Experimental results

Experiment gives Pt (at 500 nm) an extinction coefficient of 3.9.
Experiments find that Ni (at 2480 nm) has an extinction coefficient of 9.6.